## Sc2FeRuRh4B2 (at 2 T, 4 K)
Measured results
saturation moment per atom: 0.31 μB

## Sr2FeMoO6
Measured results
saturation moment per atom: 0.36 μB

## Ni0.9326Cr0.0674 (extrapolated to 0 K from magnetization above 110 K)
Measured results
saturation moment per atom: 0.3 μB

## Fe0.5Co0.5
Measured results
saturation moment per atom: 2.42 μB

## Dy (hexagonal)
Measured results
saturation moment per atom: 10.4 μB

## ErCoAl (P63/mmc, MgZn2 type)
Measured results
saturation moment per atom: 2.77 μB

## Na5Fe3F14 (α, extrapolated to 0 K)
Measured results
saturation moment per atom: 0.123 μB

## CoCr0.325Ga0.675 (quenched, 0 K)
Measured results
saturation moment per atom: 0.445 μB

## BaZnFe17O27 (W-type hexagonal ferrite, 0 K)
Measured results
saturation moment per atom: 0.667 μB

## YCo5 (P6/mmm, CaCu5 type, along c, 300 K)
Measured results
saturation moment per atom: 1.33 μB

## Ni97Cr2C1
Measured results
saturation moment per atom: 0.462 μB

## Gd (saturation moment of metal)
Measured results
saturation moment per atom: 7.55 μB

## HoFe1.6Mn0.4 (Fd-3m, powder, C15 (MgCu2 type), 4.2 K)
Measured results
saturation moment per atom: 2.22 μB

## Cr0.5Fe0.5Ge4 (powder, pseudo-tetragonal, beta-NiHg4-related, extrapolated to 0 K)
Measured results
saturation moment per atom: 0.014 μB

## Na5Fe2CoF14 (powder, extrapolated to 0 K)
Measured results
saturation moment per atom: 0.197 μB

## Ba2Cu2Fe12O22 (Y-type hexaferrite, 0 K)
Measured results
saturation moment per atom: 0.187 μB

## Co2Cr0.6Fe0.4Al (polycrystal, B2, not annealed)
Measured results
saturation moment per atom: 0.875 μB

## Dy0.6Pr0.4Co5
Measured results
saturation moment per atom: 0.55 μB

## Co2TaAl (Fm-3m, L2_1)
Measured results
saturation moment per atom: 0.375 μB

## NiMnSb (cubic)
Measured results
saturation moment per atom: 1.31 μB

## Mg1.3Fe1.4Sn0.3O4 (Fd-3m, spinel, slowly cooled)
Measured results
saturation moment per atom: 0.17 μB

## Fe (bcc ferrite (α))
Measured results
saturation moment per atom: 2.22 μB

## Gd2Fe17C2.5 (R-3m, Th2Zn17 type, C content approximate, 4.2 K)
Measured results
saturation moment per atom: 0.935 μB

## Zn0.85V0.15O (printed per dopant cation)
Measured results
saturation moment per atom: 0.038 μB

## Y3Fe4.5Ni0.5O11.5F0.5 (Ia-3d, garnet, 0 K)
Measured results
saturation moment per atom: 0.3 μB

## Pr2Fe2Co12B (powder, extrapolated to 1/H = 0, 77 K)
Measured results
saturation moment per atom: 1.55 μB

## Ba5.4(Mg1.3Zn0.7)Ti2.9Fe11.7O31 (18H hexagonal ferrite, extrapolated to 0 K and infinite field, 0 K)
Measured results
saturation moment per atom: 0.236 μB

## Gd (bulk)
Measured results
saturation moment per atom: 7.55 μB

## UPt (polycrystal, sample dependent, 0.4 to 0.5, 4.2 K)
Measured results
saturation moment per atom: 0.225 μB

## Er2Co7B3 (at 7 T, 2 K)
Measured results
saturation moment per atom: 0.592 μB

## Ni2MnIn (Heusler)
Measured results
saturation moment per atom: 1.1 μB

## FePd3 (Pm-3m, Cu3Au type (L1_2))
Measured results
saturation moment per atom: 0.975 μB